Reported measurements

Ge (acceptor, for B, 7 K) | experimental | defect level above the valence band 0.01 eV
ZnSe (acceptor (-/0), substitutional on cation site, for Ni) | experimental | defect level above the valence band 1.9 eV
Ge (acceptor, lower level, alternative measurement, for Ni) | experimental | defect level above the valence band 0.2 eV
InP (hole trap, for Fe) | experimental | defect level above the valence band 0.7 eV